{"formula": "U3O7 (β, 298 K)", "source": "measured", "formation enthalpy [kcal/mol]": -818.4}
{"formula": "UO3(H2O) (298 K)", "source": "measured", "formation enthalpy [kcal/mol]": -375.4}
{"formula": "XeF4 (solid, 298 K)", "source": "measured", "formation enthalpy [kcal/mol]": -68}
{"formula": "Cd3P2", "source": "measured", "formation enthalpy [kcal/mol]": -24}
{"formula": "Se (amorphous, glass, 298 K)", "source": "measured", "formation enthalpy [kcal/mol]": 1.05}
{"formula": "SrUO4 (α, 298 K)", "source": "measured", "formation enthalpy [kcal/mol]": -469.6}
{"formula": "ZnO", "source": "measured", "formation enthalpy [kcal/mol]": -85.43}
{"formula": "Ag2S (298 K)", "source": "measured", "formation enthalpy [kcal/mol]": -7.69}
{"formula": "Cr4C (298 K)", "source": "measured", "formation enthalpy [kcal/mol]": -16.378}
{"formula": "MnFe2O4 (298 K)", "source": "measured", "formation enthalpy [kcal/mol]": -292.8}
{"formula": "Ba3(PO4)2 (crystalline)", "source": "measured", "formation enthalpy [kcal/mol]": -969.1}
{"formula": "MnSiO3 (crystalline, 291 K)", "source": "measured", "formation enthalpy [kcal/mol]": -301.3}
{"formula": "W2N (cubic B1, 298 K)", "source": "measured", "formation enthalpy [kcal/mol]": -17}
{"formula": "YH3 (298.15 K)", "source": "measured", "formation enthalpy [kcal/mol]": -64}
{"formula": "ThCl4(H2O)4 (298 K)", "source": "measured", "formation enthalpy [kcal/mol]": -589.2}
{"formula": "MgSO4(H2O)1 (amorphous, 298 K)", "source": "measured", "formation enthalpy [kcal/mol]": -376.4}